Reported measurements

Q: What elastic constant C12 has been measured for Ni (293 K)?
A: 154 GPa.

Q: What elastic constant C12 has been measured for GaN (P63mc, wurtzite)?
A: 143 GPa.

Task: give the experimental result for Rh.
Answer: elastic constant C12 194 GPa

Q: What elastic constant C12 has been measured for C (Fd-3m, diamond, type I, 300 K)?
A: 125 GPa.

Task: give the experimental result for NiAl (Pm-3m, B2, 1273 K).
Answer: elastic constant C12 120 GPa

Q: What elastic constant C12 has been measured for CaF2 (273.1 K)?
A: 44.96 GPa.

Task: give the experimental result for Fe2SiO4 (fayalite (olivine), adiabatic, recommended values, 298 K).
Answer: elastic constant C12 94 GPa

Q: What elastic constant C12 has been measured for GaAs?
A: 52.6 GPa.

Task: give the experimental result for Ag (300 K).
Answer: elastic constant C12 93 GPa

Task: give the experimental result for ZnTe (F-43m, zinc blende).
Answer: elastic constant C12 40.9 GPa

Q: What elastic constant C12 has been measured for K (298 K)?
A: 3.15 GPa.

Q: What elastic constant C12 has been measured for CsI (298 K)?
A: 6 GPa.

Q: What elastic constant C12 has been measured for TlCl (cubic, 298 K)?
A: 15.37 GPa.

Q: What elastic constant C12 has been measured for Nb3Sn (Pm-3n, A15)?
A: 112.4 GPa.

Q: What elastic constant C12 has been measured for Ag0.948Al0.052 (294 K)?
A: 94.32 GPa.

Task: give the experimental result for TeO2.
Answer: elastic constant C12 51.6 GPa

Task: give the experimental result for InP.
Answer: elastic constant C12 56 GPa

Task: give the experimental result for Zn.
Answer: elastic constant C12 31.1 GPa

Q: What elastic constant C12 has been measured for SrF2 (cubic, 300 K)?
A: 43.05 GPa.

Q: What elastic constant C12 has been measured for Cs (0 K)?
A: 2.08 GPa.

Task: give the experimental result for TeO2 (tetragonal).
Answer: elastic constant C12 51 GPa

Task: give the experimental result for C (Fd-3m, diamond, 298 K).
Answer: elastic constant C12 124 GPa

Q: What elastic constant C12 has been measured for LiNbO3 (trigonal, 3m)?
A: 53 GPa.

Task: give the experimental result for TiO2 (rutile).
Answer: elastic constant C12 180.8 GPa

Q: What elastic constant C12 has been measured for Au (300 K)?
A: 163.1 GPa.

Q: What elastic constant C12 has been measured for SiO2 (α-cristobalite, 298 K)?
A: 3.8 GPa.

Q: What elastic constant C12 has been measured for SnTe (298 K)?
A: 2.1 GPa.

Q: What elastic constant C12 has been measured for SiO2 (α-quartz, adiabatic, constant field, 298 K)?
A: 7.04 GPa.

Task: give the experimental result for Ni (Fm-3m, fcc, adiabatic, 298 K).
Answer: elastic constant C12 163 GPa

Task: give the experimental result for Yb.
Answer: elastic constant C12 10.4 GPa

Q: What elastic constant C12 has been measured for Be (hexagonal, 298 K)?
A: 24 GPa.

Task: give the experimental result for Tb (P63/mmc, hcp).
Answer: elastic constant C12 25 GPa